Task: give the experimental result for YNi2B2C.
Answer: superconducting temperature 16 K

Task: give the experimental result for Nb (film, PLD film on Pb substrate).
Answer: superconducting temperature 9.3 K

Q: What superconducting temperature has been measured for RuSr2Gd1.5Ce0.5Cu2O10 (I4/mmm, polycrystal, Ru-1222, zero resistance, oxygen-deficient O10-δ, nominal Ce content, 75% 1222 phase)?
A: 30 K.

Q: What superconducting temperature has been measured for C8.1K (HOPG-based intercalation compound, extrapolated to zero ac field)?
A: 0.15 K.

Task: give the experimental result for CW2 (cubic, fcc).
Answer: superconducting temperature 5.2 K

Task: give the experimental result for Mo.
Answer: superconducting temperature 0.92 K

Task: give the experimental result for Y2Ba4Cu7O15 (polycrystal, Y247, oxygen content 15-delta).
Answer: superconducting temperature 85 K

Task: give the experimental result for LaRu4As12 (Im-3, filled skutterudite, high-pressure synthesis).
Answer: superconducting temperature 10 K

Task: give the experimental result for Ru0.1Zr0.9 (P63/mmc, A3).
Answer: superconducting temperature 5.7 K

Q: What superconducting temperature has been measured for Ti20Nb50V30 (polycrystal, annealed 1000 C, cold rolled 15:1)?
A: 8.5 K.

Task: give the experimental result for V2Zr (C15 at room temperature, structurally transformed on cooling).
Answer: superconducting temperature 7.5 K

Task: give the experimental result for Cd3Mg (P63/mmc, DO_19).
Answer: superconducting temperature 0.18 K

Task: give the experimental result for V.
Answer: superconducting temperature 5.4 K

Task: give the experimental result for Tl2Mo6Se6.
Answer: superconducting temperature 5.8 K

Q: What superconducting temperature has been measured for Y0.2Sm0.2Eu0.2Dy0.2Ho0.2Ba2Cu3O7 (polycrystal, oxygen content 7-δ, nominal composition)?
A: 93 K.

Q: What superconducting temperature has been measured for MgB2 (high-purity wire segments, residual resistivity ratio about 25)?
A: 40 K.

Q: What superconducting temperature has been measured for MgPtSi?
A: 2.5 K.

Q: What superconducting temperature has been measured for Zn (zero field)?
A: 0.88 K.

Task: give the experimental result for Ge10Ir4Lu5 (Sc5Co4Si10 type).
Answer: superconducting temperature 2.6 K

Q: What superconducting temperature has been measured for (Ni0.33Zr0.67)0.90V0.10 (amorphous)?
A: 2.1 K.

Task: give the experimental result for NbN (smaller lattice parameter than film sputtered at 700 C).
Answer: superconducting temperature 14 K

Task: give the experimental result for YbC6 (Yb-intercalated graphite).
Answer: superconducting temperature 6.5 K

Q: What superconducting temperature has been measured for LaIrSi2 (Cmcm, CeNiSi2 type)?
A: 2 K.

Q: What superconducting temperature has been measured for LaO0.95F0.05FeAs (ZrCuSiAs type, approximate value)?
A: 22 K.

Q: What superconducting temperature has been measured for Tl2Ba2CaCu2O8 (film, Tl-2212, on LaAlO3, thalliated at 730 C)?
A: 98 K.

Task: give the experimental result for RhHf2.
Answer: superconducting temperature 1.9 K

Task: give the experimental result for Rb3C60 (powder, nominal composition, C60 containing about 10% C70, small superconducting fraction).
Answer: superconducting temperature 28 K

Task: give the experimental result for BaFe2(As0.67P0.33)2.
Answer: superconducting temperature 30 K

Task: give the experimental result for PtV2.5.
Answer: superconducting temperature 1.4 K

Q: What superconducting temperature has been measured for La1.8Sr0.2CuO4 (tetragonal K2NiF4 type, approximate)?
A: 36 K.

Task: give the experimental result for HgBa2CuO4.066.
Answer: superconducting temperature 88 K

Task: give the experimental result for Bi2Sr2Ca4Cu5O14 (film, Bi-2245, zero resistance).
Answer: superconducting temperature 30 K